Values from experiment

ZnO (P63mc, film, wurtzite, in the basal plane) | measured | static permittivity 7.5
NdGaO3 (perovskite, at microwave frequency) | measured | static permittivity 22
AlN (ceramic, at 1 MHz, sintered substrate) | measured | static permittivity 8.8
Ba2BiVO6 (ceramic, monoclinic, approximate value, 298 K) | measured | static permittivity 25
Pb(Mg0.33333Nb0.66667)0.125Zr0.44Ti0.435O3 (ceramic, perovskite) | measured | static permittivity 1250
Pb0.6Ca0.4Zr0.6Fe0.2Nb0.2O3 (ceramic, at microwave (GHz) frequency) | measured | static permittivity 141
SiO2 (amorphous, fused silica, at 1 GHz, 298 K) | measured | static permittivity 3.8
BN (ceramic, hexagonal, hot-pressed, at 10 MHz, field parallel to pressing direction, 773 K) | measured | static permittivity 4.3
Ba4.2Sm8.28La0.92Ti18O54 (pseudo-tungsten-bronze, at microwave frequency) | measured | static permittivity 84
CdSe (P63mc, wurtzite, along c) | measured | static permittivity 9.3
Al2O3 (R-3c, sapphire, 1 kHz to 10 GHz, in the basal plane, 298 K) | measured | static permittivity 9.3
Hg2Cl2 (calomel, at 1 THz, in the basal plane, 298 K) | measured | static permittivity 14
MgO | measured | static permittivity 9.8
Ba4SrTa4O15 (ceramic, at 5.2 GHz) | measured | static permittivity 31
InAs (298 K) | measured | static permittivity 15
PbSe (Fm-3m, rock-salt, 300 K) | measured | static permittivity 210
La5GaTi3O15 (ceramic, microwave) | measured | static permittivity 36
CoTa2O6 (ceramic, at microwave frequencies) | measured | static permittivity 29
CaCO3 (aragonite, along c, 298 K) | measured | static permittivity 7
BaTiO3 (ceramic, perovskite, unpoled, at 1 kHz, grain size about 1 um, 298 K) | measured | static permittivity 4040
InP (F-43m, zincblende, 298 K) | measured | static permittivity 12
Pb(Mg0.3333Nb0.6667)0.67Ti0.33O3 (free (constant stress), small signal, poled, along c) | measured | static permittivity 8200
BaBi2Nb2O9 (film, two-layered Aurivillius, at 100 kHz, RF sputtered 300 nm film, 298 K) | measured | static permittivity 780
GaN (2H) | measured | static permittivity 8.9